[experimental] PbTe (film, epitaxial (111) film on CaF2/Si(111), before anodizing, transmission spectra): optical gap = 0.3 eV
[experimental] MgO (approximate value, optical measurements): optical gap = 7.5 eV
[experimental] ZnO (film, sputtered layer in solar cell, quantum efficiency spectrum): optical gap = 3.3 eV
[experimental] ZnYb2S4 (Er2MnS4 type, approximate, optical absorption): optical gap = 2.5 eV
[experimental] ZnTe: optical gap = 2.1 eV
[experimental] CdO (film, direct, chemical bath deposited, sample Y): optical gap = 2.0 eV
[experimental] Si0.4N0.6 (amorphous, film, hydrogenated): optical gap = 3.0 eV
[experimental] Ti3N4: optical gap = 0.9 eV